| Crystal | Bandgap (eV) |
|---|---|
| CsCdTmTe3 | 2.01 |
| Cs2TeI6 | 1.5 |